## NiO (at 589 nm, bunsenite)
Experimental results
refractive index: 2.3

## Ca3Fe2Si3O12 (at 589 nm, andradite, natural mineral)
Experimental results
refractive index: 1.9

## Pt (at 484 nm, 298 K)
Experimental results
refractive index: 2

## K2MnF5 (at 589 nm, greatest principal value)
Experimental results
refractive index: 1.5

## Fe3(SO4)4(H2O)14 (at 589 nm, greatest principal value)
Experimental results
refractive index: 1.6

## Be3Al2Si6O18 (at 589 nm, beryl, greatest principal value)
Experimental results
refractive index: 1.6

## Na4Mg2(SO4)4(H2O)5 (at 589 nm, middle principal value)
Experimental results
refractive index: 1.5

## BaCl2(H2O)2 (monoclinic, single value)
Experimental results
refractive index: 1.6

## Na2Cr2O7(H2O)2 (monoclinic, single value)
Experimental results
refractive index: 1.7

## CaSiO3 (amorphous, at 589 nm)
Experimental results
refractive index: 1.6

## NiCO3 (R-3c, at 589 nm, calcite type, in the basal plane)
Experimental results
refractive index: 1.9

## K2ZrSi2O7 (at 589 nm, khibinskite, least principal value)
Experimental results
refractive index: 1.7

## H2O (at 687 nm, ice, along c)
Experimental results
refractive index: 1.3

## Fe2(AsO4)(SO4)(OH)(H2O)5 (P21/c, at 589 nm, sarmientite, least principal value)
Experimental results
refractive index: 1.6

## CsI (at 560 nm, Tl-doped, at emission peak)
Experimental results
refractive index: 1.8

## Ga2O3 (at 980 nm, higher of two values)
Experimental results
refractive index: 1.9